Values from experiment

compound & method & refractive index \\
\hline
Mo (at 200 nm, 298 K) & experiment & 0.81 \\
S (at 589 nm, α, rhombic, least principal value, 298 K) & experiment & 1.957 \\
Na1.5Mg2Al5.5Si30.5O72(H2O)18 (at 589 nm, ferrierite, greatest principal value) & experiment & 1.482 \\
Al2SiO5 (at 589 nm, andalusite, birefringent, single value) & experiment & 1.64 \\
KH2PO4 (at 550 nm, wavelength approximate, along c) & experiment & 1.47 \\
Si3N4 (amorphous, film, at 632.8 nm, RF magnetron sputtered at 100 C) & experiment & 2.1 \\
Al2O3 (film, sol-gel coating) & experiment & 1.62 \\
C (Fd-3m, at 226 nm, diamond, close to the bandgap wavelength) & experiment & 2.74 \\
Ca2Mg5Si8O22(OH)2 (at 589 nm, tremolite, least principal value) & experiment & 1.609 \\
BaSO4 (Pnma, at 589 nm, baryte, natural, about 2% Sr, greatest principal value) & experiment & 1.648 \\
HgCl (I4/mmm, at 671 nm, calomel, along c) & experiment & 2.601 \\
Fe2Mg5Si8O22(OH)2 (C2/m, at 589 nm, cummingtonite, greatest principal value) & experiment & 1.663 \\
InP (at 488 nm) & experiment & 3.851 \\
Rb0.2K0.8AlSi3O8 (at 589 nm, feldspar, mean index) & experiment & 1.521 \\
NiSb2(OH)12(H2O)6 (at 589 nm, bottinoite, along c) & experiment & 1.605 \\
Na3AlF6 (at 589 nm, cryolite, monoclinic, greatest principal value) & experiment & 1.3396 \\
Cu2V2O7 (at 589 nm, β) & experiment & 2.055 \\
BaO (extrapolated to infinite wavelength) & experiment & 1.883 \\
Al6Si2O13 (mean index) & experiment & 1.64 \\
InP (zinc blende) & experiment & 3 \\
Ca2Al2.86Fe0.14Si3O13H (Pnma, at 589 nm, zoisite, natural, minor impurities, greatest principal value) & experiment & 1.707 \\
HMgPO4(H2O)3 (at 589 nm, middle principal value) & experiment & 1.517 \\
ZnTe (at 300000 nm, printed as square root of permittivity) & experiment & 3.18 \\
KBr (at 2000 nm, cubic, 298 K) & experiment & 1.5383 \\